Values from experiment

W (at 1060 nm) by measurement -> reflectance 58 %
Tl2S (R-3, at 589 nm, carlinite, R1, lower of the bireflectance pair) by measurement -> reflectance 39.2 %
Si (at 300 nm, polished) by measurement -> reflectance 63 %
Cu (film, at 900 nm) by measurement -> reflectance 98.4 %
InAs (F-43m, at 413.3 nm, zincblende, derived from measured dielectric function) by measurement -> reflectance 41.2 %
Cu5As2 (at 580 nm, koutekite, R2 of anisotropic polished section) by measurement -> reflectance 40.8 %
FeIn2S4 (at 477 nm, indite) by measurement -> reflectance 29.3 %
Pb4Bi6S13 (at 580 nm, cannizzarite, R2, higher of two polarisations, natural mineral) by measurement -> reflectance 50.4 %
Os (at 1000 nm, native osmium, natural mineral, mean over measurements, unpolarised, in air) by measurement -> reflectance 63.2 %
Rh (at 1600 nm, specular, Heraeus data) by measurement -> reflectance 90.5 %
RhNiAs (P4/nmm, at 470 nm, zaccariniite, Cu2Sb type, R2, synthetic) by measurement -> reflectance 53.3 %
Au ((110) face, at 476.8 nm, electropolished) by measurement -> reflectance 33.1 %
Pd14Ag2Te9 (I4/m, at 589 nm, lukkulaisvaaraite, R1, lower of two polarisations) by measurement -> reflectance 52.1 %
CuGaS2 (gallite, in air, visible light, rounded) by measurement -> reflectance 22 %
PbS (at 250.5 nm) by measurement -> reflectance 43 %
NiSb (P63/mmc, at 580 nm, breithauptite, R2 of anisotropic section) by measurement -> reflectance 53.4 %
Cu (film, at 600 nm) by measurement -> reflectance 84.3 %
AgPbCu2Bi5S10 (C2/m, at 640 nm, cupropavonite, R2, maximum for polarized light) by measurement -> reflectance 46.2 %
Cu12As4S13 (I-43m, at 400 nm, tennantite) by measurement -> reflectance 31.4 %
As2S3 (P21/c, at 400 nm, orpiment, R1, lower polarised reflectance) by measurement -> reflectance 29.8 %
Bi2S3 (Pnma, at 640 nm, bismuthinite, R2, higher of two polarisations) by measurement -> reflectance 47.4 %
CaCO3 (at 83000 nm, calcite, residual-ray band) by measurement -> reflectance 31.6 %
Cu (at 9000 nm, commercial copper, polished) by measurement -> reflectance 98.4 %
CoS2 (at 546 nm, cattierite) by measurement -> reflectance 33.4 %